Reported measurements

In the laboratory, MgNaK2Ca2Al9Si27O72(H2O)18 (P63/mmc, erionite, from X-ray cell) shows a density of 1.978 g/cm³.

In the laboratory, Se (amorphous, vitreous, 295 K) shows a density of 4.3 g/cm³.

According to lab measurements, Fe2B (tetragonal) has a density of 7.3 g/cm³.

According to lab measurements, PdBr2 (289 K) has a density of 5.17 g/cm³.

According to lab measurements, LiAlSiO4 (low eucryptite) has a density of 2.63 g/cm³.

According to lab measurements, Cs0.46Sn2.46Bi11.54Se20 (monoclinic, calculated from lattice parameters) has a density of 7.106 g/cm³.

According to lab measurements, Ge0.67Sn0.33Se3 (amorphous, 293 K) has a density of 4.343 g/cm³.

According to lab measurements, CsBr (cubic, 298 K) has a density of 4.456 g/cm³.

In the laboratory, GaAs (F-43m, zincblende, 300 K) shows a density of 5.35 g/cm³.

In the laboratory, CdS (P63mc, greenockite, approximate, synthetic vapour-grown) shows a density of 4.8 g/cm³.

In the laboratory, In2O shows a density of 6.31 g/cm³.

In the laboratory, Ca(UO2)6O4(OH)6(H2O)8 (becquerelite) shows a density of 5.3 g/cm³.